Laboratory data

In the laboratory, CdS (hexagonal) shows a hole mass of 0.8 m_e.

According to lab measurements, InAs (F-43m, zincblende, heavy holes) has a hole mass of 0.3 m_e.

According to lab measurements, GaAs (F-43m, zincblende, split-off) has a hole mass of 0.17 m_e.

In the laboratory, ZnTe (average weighted mass) shows a hole mass of 0.6 m_e.

In the laboratory, Cd3As2 (I41cd, α, tetragonal) shows a hole mass of 0.12 m_e.

According to lab measurements, Si (Fd-3m, diamond, heavy holes, 4 K) has a hole mass of 0.54 m_e.

According to lab measurements, Ge (approximate, averaged over direction, light holes) has a hole mass of 0.04 m_e.

According to lab measurements, GaAs (optical effective mass, p-type, constant up to about 7e19 cm-3, 298 K) has a hole mass of 0.2 m_e.